Measurements on MgSO4(H2O)7 (mean over the temperature range, 293 to 315 K) yield a heat capacity of 372.9 J/(mol K). By experiment, one obtains for Be (polycrystal, cross-rolled sheet) a heat capacity of 16.98 J/(mol K). Measurements on PbS yield a heat capacity of 49.4 J/(mol K). By experiment, one obtains for Cr (291 K) a heat capacity of 22 J/(mol K). Measurements on NiO (298 K) yield a heat capacity of 44.31 J/(mol K). Measurements on PbS (Fm-3m, B1, 298.15 K) yield a heat capacity of 49.43 J/(mol K). Measurements on SiO2 (amorphous, film, deposited from TEOS) yield a heat capacity of 50.4 J/(mol K). By experiment, one obtains for RbI (298.15 K) a heat capacity of 52.6 J/(mol K). By experiment, one obtains for UO2(OH)2 (α, orthorhombic, 298.15 K) a heat capacity of 113.96 J/(mol K). By experiment, one obtains for Cu2O (298 K) a heat capacity of 65.3 J/(mol K). By experiment, one obtains for SiO2 (amorphous, 300 K) a heat capacity of 44.7 J/(mol K). Measurements on Ag2CO3 (298 K) yield a heat capacity of 112.1 J/(mol K). Measurements on Mn (mean over temperature range, 287 to 370 K) yield a heat capacity of 27.97 J/(mol K). Measurements on Na2HPO4(H2O)12 (solid) yield a heat capacity of 607 J/(mol K). By experiment, one obtains for Ca a heat capacity of 25.95 J/(mol K). Measurements on K2CO3 (293 K) yield a heat capacity of 121 J/(mol K). Measurements on SiC (cubic, beta, 298.15 K) yield a heat capacity of 26.86 J/(mol K). Measurements on Cd (Regnault 1840s value) yield a heat capacity of 26.66 J/(mol K). By experiment, one obtains for CaNa(PO3)3 a heat capacity of 240 J/(mol K). Measurements on Co (mean over the temperature range, 288 to 373 K) yield a heat capacity of 25.4 J/(mol K). By experiment, one obtains for Al (technically pure, 298 K) a heat capacity of 24.1 J/(mol K). Measurements on NiS yield a heat capacity of 47 J/(mol K). By experiment, one obtains for Na2SeO3 (298.15 K) a heat capacity of 126.1 J/(mol K). Measurements on Os (mean over 0 to 100 C, 273 to 373 K) yield a heat capacity of 24.8 J/(mol K). Measurements on Ta (labelled c_v in source, 293 K) yield a heat capacity of 25 J/(mol K). Measurements on Li (Im-3m, bcc) yield a heat capacity of 25 J/(mol K). Measurements on Al (rounded engineering mean value, 293 K) yield a heat capacity of 24.9 J/(mol K). By experiment, one obtains for SiC (293 K) a heat capacity of 27.2 J/(mol K). By experiment, one obtains for Mg(OH)2 (273 K) a heat capacity of 73.02 J/(mol K). By experiment, one obtains for Mn2O3 (bixbyite, 298 K) a heat capacity of 101.81 J/(mol K). Measurements on Ge (mean value, about room temperature to 100 C) yield a heat capacity of 23.4 J/(mol K). By experiment, one obtains for Al2O3 (R-3c, corundum, 300 K) a heat capacity of 79 J/(mol K).